Laboratory data

According to lab measurements, CeP (Fm-3m, B1, to B1 with delocalized f electrons, isostructural) has a transition pressure of 90 kbar. In the laboratory, Gd (P63/mmc, hcp, to Sm-type structure) shows a transition pressure of 25 kbar. In the laboratory, C (graphite, to diamond, listed transformation conditions, 3773 K) shows a transition pressure of 160 kbar. In the laboratory, Fe2SiO4 (Pnma, olivine, to spinel) shows a transition pressure of 38 kbar. According to lab measurements, H2O (ice VI, to ice VII, 354.75 K) has a transition pressure of 22 kbar. In the laboratory, Te (trigonal, to monoclinic metallic phase, approximate) shows a transition pressure of 40 kbar. According to lab measurements, BaRuO3 (BaRuO3-II, to BaRuO3-III, with heating) has a transition pressure of 30 kbar. In the laboratory, KBr (Fm-3m, B1, to B2 structure, approximate) shows a transition pressure of 17 kbar. In the laboratory, TeO2 (tetragonal (D4), to orthorhombic D2 structure, second order) shows a transition pressure of 8.86 kbar. According to lab measurements, MnVO3 (distorted ilmenite, to distorted perovskite, 1300 K) has a transition pressure of 45 kbar. According to lab measurements, Ce (Fm-3m, γ (fcc), to α (collapsed fcc), 298 K) has a transition pressure of 8 kbar. According to lab measurements, Ba (II, to Ba III, on up-stroke) has a transition pressure of 120 kbar.